Q: What unit cell has been measured for Rb2LiCrF6 (R-3m, 12L elpasolite, Cs2NaCrF6 type)?
A: a = 5.87 Å, c = 28.61 Å.

Task: give the experimental result for Sr(NH2BH3)2 (monoclinic).
Answer: unit cell a = 8.17 Å, b = 5.1 Å, c = 6.73 Å

Q: What unit cell has been measured for Na3PO4 (P-421c, powder, low-temperature)?
A: a = 10.81 Å, c = 6.82 Å.

Task: give the experimental result for N2H5Cl (solid).
Answer: unit cell a = 12.49 Å, b = 21.85 Å, c = 4.41 Å

Task: give the experimental result for CsVCl3 (P63/mmc, CsNiCl3 type).
Answer: unit cell a = 7.23 Å, c = 6.03 Å

Q: What unit cell has been measured for Sn3Pb6Sb3FeS16 (potosiite, pseudo-tetragonal subcell, triclinic)?
A: a = 5.88 Å.

Task: give the experimental result for BaO2(H2O2) (monoclinic).
Answer: unit cell a = 4.13 Å, b = 9.46 Å, c = 8.31 Å

Q: What unit cell has been measured for Ca3Al2O6 (cubic)?
A: a = 15.26 Å.

Task: give the experimental result for La0.45Pr0.45Sr0.1Ga0.8Mg0.2O2.85 (Pm-3m, powder, cubic perovskite).
Answer: unit cell a = 3.89 Å

Task: give the experimental result for Sc4Co7Ge6 (U4Re7Si6 type).
Answer: unit cell a = 7.85 Å

Task: give the experimental result for Pr (P63/mmc, hcp, hcp cell; doubled c also reported, 298 K).
Answer: unit cell c = 5.92 Å

Task: give the experimental result for Ge38Sb8Br8 (type I clathrate).
Answer: unit cell a = 10.79 Å

Task: give the experimental result for UCu3.5Fe1.5Al7 (polycrystal).
Answer: unit cell a = 8.71 Å, c = 5.05 Å

Q: What unit cell has been measured for CaAl2Si2O8 (hexagonal (synthetic anorthite))?
A: a = 5.1 Å, c = 14.72 Å.

Q: What unit cell has been measured for (NH4)2Mn0.41Fe0.59F5 (possible superstructure; space group unknown)?
A: a = 6.29 Å, b = 7.75 Å, c = 10.9 Å.

Q: What unit cell has been measured for AgTmS2 (monoclinic AgYbS2 type)?
A: a = 7.6 Å, b = 7.6 Å, c = 11.86 Å.